{"formula": "Eu14Mo4O33 (powder, rhombohedral, Sm14Mo4O33 type, hexagonal cell)", "source": "lab-measured", "unit cell": "c = 9.54 Å"}
{"formula": "Al2S3 (γ-Al2O3 type)", "source": "lab-measured", "unit cell": "a = 9.93 Å"}